Q: What elastic constant C16 has been measured for PbMoO4 (293 K)?
A: 15.8 GPa.

Q: What elastic constant C16 has been measured for KAlSi3O8 (monoclinic, monoclinic, unique axis along z)?
A: -3 GPa.